Measured properties

Nd5Fe2B6 (R-3m, 100 K) was studied experimentally, and its unit cell equals a = 5.443 Å, c = 24.133 Å.

As measured, Mo2C (L'3) is found to have a unit cell of a = 3.02 Å, c = 4.75 Å.

Li2C2 (orthorhombic) was studied experimentally, and its unit cell equals a = 3.655 Å, b = 5.44 Å, c = 4.83 Å.

Ag2Te (α, cubic, high-temperature modification) was studied experimentally, and its unit cell equals a = 6.572 Å.

As measured, Ca2P2O7(H2O)2 (triclinic) is found to have a unit cell of a = 7.38 Å, b = 8.31 Å, c = 6.7 Å.

SnCl2(H2O)2 (II, 88 K) was studied experimentally, and its unit cell equals a = 9.158 Å, b = 7.156 Å, c = 8.942 Å.

As measured, Cu2MnSnSe4 (tetragonal) is found to have a unit cell of a = 5.744 Å.

As measured, Sr (Im-3m, γ, bcc) is found to have a unit cell of a = 4.85 Å.